Measured properties

Ho2O2Se (P-3m1) by measurement -> magnetic order antiferromagnetic